In the laboratory, NaNH2SO3 (at 589 nm, greatest principal value) shows a refractive index of 1.501. In the laboratory, NaNO2 (at 643.8 nm, along c) shows a refractive index of 1.651. According to lab measurements, NaBi(MoO4)2 (at 589.2 nm, scheelite type, in the basal plane) has a refractive index of 2.326. According to lab measurements, SrTiO3 has a refractive index of 2.4. In the laboratory, CdS (P63mc, at 550 nm, hexagonal (greenockite), along c) shows a refractive index of 2.597. In the laboratory, MgF2 (at 500 nm, along c, 298 K) shows a refractive index of 1.392. According to lab measurements, BaF2 (infrared) has a refractive index of 1.4. In the laboratory, TiO2 (at 633 nm, tetragonal, in the basal plane) shows a refractive index of 2.584. According to lab measurements, CaF2 (at 4000 nm) has a refractive index of 1.41. According to lab measurements, K2FeCl5(H2O) (at 589 nm, greatest principal value) has a refractive index of 1.8. In the laboratory, NaCa2Al5Si5O20(H2O)6 (at 589 nm, thomsonite, natural, Yanai, slightly Ca-rich, greatest principal value) shows a refractive index of 1.525. According to lab measurements, Si (at 40000 nm) has a refractive index of 3.4199. According to lab measurements, Ca3Al2(SiO4)3 (Ia-3d, at 589 nm, grossular garnet (tsavolite), natural gemstone) has a refractive index of 1.74. According to lab measurements, TiO2 (I41/amd, at 589 nm, anatase (octahedrite), in the basal plane, 298 K) has a refractive index of 2.554. According to lab measurements, H2O (hexagonal, along c) has a refractive index of 1.313. In the laboratory, NaAlSiO4 (at 589 nm, nepheline) shows a refractive index of 1.542. In the laboratory, CaSiO3 (at 589 nm, wollastonite, natural mineral, about 3% of Ca replaced by Fe, Mn, Mg, Na, greatest principal value) shows a refractive index of 1.634. According to lab measurements, BiOF (P4/nmm, at 589 nm, zavaritskite) has a refractive index of 2.213. According to lab measurements, SiO2 (at 6000 nm, quartz, along c) has a refractive index of 1.33. According to lab measurements, Na2HPO4 (at 589 nm, middle principal value) has a refractive index of 1.499. In the laboratory, TiO2 (P42/mnm, film, at 550 nm, rutile, nanocrystalline film, filtered cathodic vacuum arc) shows a refractive index of 2.63. In the laboratory, PdCl2 (at 589 nm, monoclinic, middle principal value) shows a refractive index of 2.04. According to lab measurements, ZrO2 (film, at 632.8 nm, deposited with 600 eV oxygen-ion assistance) has a refractive index of 2.13. In the laboratory, SrTiO3 (at 1529.5 nm, 299 K) shows a refractive index of 2.285. In the laboratory, K6Nd4(SO4)9(H2O)8 (C2/c, at 591 nm, monoclinic, least principal value, 298 K) shows a refractive index of 1.545. According to lab measurements, As2Se3 (amorphous, at 1550 nm) has a refractive index of 2.81. According to lab measurements, Fe3AlC0.8 (at 555 nm) has a refractive index of 1.85. In the laboratory, MgZnF4 (at 589 nm, greatest principal value) shows a refractive index of 1.41. According to lab measurements, LiTaO3 (typical value, in the basal plane, 303 K) has a refractive index of 2.175. In the laboratory, CaCO3 (average, white pigment) shows a refractive index of 1.63. In the laboratory, InN (at 820 nm, carrier density above 1e20 cm-3) shows a refractive index of 2.93. According to lab measurements, Sm2(SO4)3(H2O)8 (at 589 nm, monoclinic, middle principal value) has a refractive index of 1.552.